Measured properties

[experimental] Er1.2Mo6Se8 (Chevrel phase, rhombohedral): superconducting temperature = 6.2 K
[experimental] Ba2Eu0.9Y0.1Cu3O7 (orthorhombic 1-2-3 perovskite, transition midpoint; oxygen content printed as 6+x, O7 nominal): superconducting temperature = 94 K
[experimental] InSb (like A5, metastable, quenched from 170 kbar into liquid N2): superconducting temperature = 4.8 K
[experimental] YBa2Cu3O7 (film, orthorhombic (123), onset, plasma-sprayed coating, oxygen annealed at 930 C): superconducting temperature = 90 K
[experimental] YBa2Cu3O7 (onset): superconducting temperature = 92 K
[experimental] EuFe2(As0.7P0.3)2: superconducting temperature = 26 K
[experimental] Mo0.67Re0.33: superconducting temperature = 11 K
[experimental] Bi1.7Pb0.3Sr2Ca2Cu3O10 (film, Bi-2223, zero resistance, annealed 24 h at 860 C, nominal composition): superconducting temperature = 105 K
[experimental] Ce2Mo6Te6 (Mo6PbS8 type): superconducting temperature = 1.7 K
[experimental] Nb3Ga (cubic): superconducting temperature = 20 K
[experimental] Re (hcp): superconducting temperature = 1.7 K
[experimental] Th: superconducting temperature = 1.3 K
[experimental] La (hexagonal): superconducting temperature = 4.9 K
[experimental] HgBa2CaCu2O6 (optimal Tc, nominal oxygen content): superconducting temperature = 127 K
[experimental] Hg0.9Pb0.1Ba2CaCu2O6 (film, 1212, nominal cation ratio, oxygen content not determined, annealed at 760 C): superconducting temperature = 120 K
[experimental] MoN (hexagonal): superconducting temperature = 13 K
[experimental] Nb0.75Zr0.25 (Im-3m, A2): superconducting temperature = 11 K
[experimental] BaNi2P2 (122 type, approximate): superconducting temperature = 4 K
[experimental] KRb2C60: superconducting temperature = 26 K
[experimental] ThRu2 (Laves): superconducting temperature = 3.5 K
[experimental] PuCoGa5 (tetragonal): superconducting temperature = 18 K
[experimental] Cu0.08TiSe2: superconducting temperature = 4.2 K
[experimental] RuSr2GdCu2O8 (ceramic, Ru1212, onset, annealed in 350 atm O2): superconducting temperature = 45 K
[experimental] Nb3Sn (film, maximum value, composition near Nb3Sn): superconducting temperature = 17 K
[experimental] Hg0.8Mo0.2Ba2CaCu2O6.4 (1212, midpoint, as-synthesised): superconducting temperature = 123 K
[experimental] CuS (covellite): superconducting temperature = 1.6 K
[experimental] Tl2Ba2CaCu2O8 (2-2-1-2): superconducting temperature = 108 K
[experimental] Cr0.1V0.9: superconducting temperature = 3.2 K
[experimental] Ti0.6Nb0.4: superconducting temperature = 9 K
[experimental] Hg (solid, separated isotopes, mean mass number 200.7): superconducting temperature = 4.2 K
[experimental] Tl2Ba2CuO6: superconducting temperature = 86 K
[experimental] FeSe (thin flake, before electron doping by gating): superconducting temperature = 10 K